Experiment gives CaTiSiO5 (sphene) a unit cell of a = 7.07 Å, b = 8.72 Å, c = 6.56 Å. Experiment gives SrHg8 (SrHg8 type) a unit cell of a = 13.328 Å, b = 4.913 Å, c = 26.446 Å. Experiment gives SrSO4 (barite type (celestine), Pnma setting) a unit cell of a = 8.377 Å, b = 5.35 Å, c = 6.873 Å. Experiments find that W2P (hexagonal) has a unit cell of a = 6.19 Å, c = 6.79 Å.